Values from experiment

Mg (293 K) was studied experimentally, and its resistivity equals 4.2 μΩ cm.
As measured, Fe (conductivity, 99.98% pure, 293 K) is found to have a resistivity of 10 μΩ cm.
Pt (273 K) was studied experimentally, and its resistivity equals 9.83 μΩ cm.
SmFeAsO (P4/nmm, polycrystal, ZrCuSiAs type, sintered pellet, 300 K) was studied experimentally, and its resistivity equals 3200 μΩ cm.
As measured, Ta2Ge (298 K) is found to have a resistivity of 330 μΩ cm.
Bi (conductivity, pure, 333 K) was studied experimentally, and its resistivity equals 133 μΩ cm.
Co (300 K) was studied experimentally, and its resistivity equals 8 μΩ cm.
Au (electrical conductivity, interconnect wire) was studied experimentally, and its resistivity equals 2.22 μΩ cm.
W (400 K) was studied experimentally, and its resistivity equals 7.83 μΩ cm.
As measured, Pd (given as conductivity, 513 K) is found to have a resistivity of 18.6 μΩ cm.
As measured, Ni0.799Fe0.170Mo0.031 (79% Ni, 5% Mo, hydrogen annealed sheet) is found to have a resistivity of 65 μΩ cm.
As measured, Pu (α, 380 K) is found to have a resistivity of 141.4 μΩ cm.
As measured, Sn (β, pure metallurgical tin, 273 K) is found to have a resistivity of 11 μΩ cm.
Zn (hexagonal) was studied experimentally, and its resistivity equals 5.701 μΩ cm.
Au0.028Pd0.972 (300 K) was studied experimentally, and its resistivity equals 12.46 μΩ cm.
As measured, Ni3Sn4 (293 K) is found to have a resistivity of 28.5 μΩ cm.